{"formula": "Zr (Im-3m, polycrystal, β, for V, 1166 to 1480 K)", "source": "measured", "activation energy of diffusion [kJ/mol]": 116.5}
{"formula": "Be (for Be, in the basal plane, 836 to 1343 K)", "source": "measured", "activation energy of diffusion [kJ/mol]": 157.4}
{"formula": "Al2O3 (R-3c, corundum, representative literature value, for O, along c)", "source": "measured", "activation energy of diffusion [kJ/mol]": 600}
{"formula": "Fe (fcc, for Mn)", "source": "measured", "activation energy of diffusion [kJ/mol]": 282.15}
{"formula": "Ge (intrinsic, for Ge, 808 to 1177 K)", "source": "measured", "activation energy of diffusion [kJ/mol]": 298}
{"formula": "NbC (for C)", "source": "measured", "activation energy of diffusion [kJ/mol]": 393}
{"formula": "AgCl (for Mn, 593 to 703 K)", "source": "measured", "activation energy of diffusion [kJ/mol]": 115.6}
{"formula": "U (gamma, for Nb, 1063 to 1375 K)", "source": "measured", "activation energy of diffusion [kJ/mol]": 166}
{"formula": "Cu2O (for Cu, 1073 to 1323 K)", "source": "measured", "activation energy of diffusion [kJ/mol]": 151}
{"formula": "Zr (Im-3m, polycrystal, β, for S, 1428 to 1523 K)", "source": "measured", "activation energy of diffusion [kJ/mol]": 162.4}
{"formula": "Fe (chemical diffusion, at 0 at.% Sb, for Sb, 973 to 1223 K)", "source": "measured", "activation energy of diffusion [kJ/mol]": 264}
{"formula": "Si (for K, 800 to 1060 K)", "source": "measured", "activation energy of diffusion [kJ/mol]": 72.5}
{"formula": "NaCl (intrinsic self-diffusion, for Na)", "source": "measured", "activation energy of diffusion [kJ/mol]": 174}
{"formula": "Th (α, 0-0.13 at.% He, for He, 1173 to 1723 K)", "source": "measured", "activation energy of diffusion [kJ/mol]": 159.1}
{"formula": "NaCl (for Cl)", "source": "measured", "activation energy of diffusion [kJ/mol]": 215}
{"formula": "Cu (for Zn)", "source": "measured", "activation energy of diffusion [kJ/mol]": 171}